Reported measurements

Task: give the experimental result for Zr(BH4)4.
Answer: heat of fusion 4.3 kcal/mol

Task: give the experimental result for InAs.
Answer: heat of fusion 18 kcal/mol

Task: give the experimental result for ReF5.
Answer: heat of fusion 1.1 kcal/mol

Q: What heat of fusion has been measured for TlCl?
A: 4 kcal/mol.

Q: What heat of fusion has been measured for P4O6?
A: 3.4 kcal/mol.

Q: What heat of fusion has been measured for Pu?
A: 0.68 kcal/mol.

Task: give the experimental result for Pt (Fm-3m, A1).
Answer: heat of fusion 5.2 kcal/mol

Q: What heat of fusion has been measured for AgCl?
A: 3 kcal/mol.